Laboratory data

[measured] Nd6CoGe2S14 (hexagonal): unit cell = c = 5.76 Å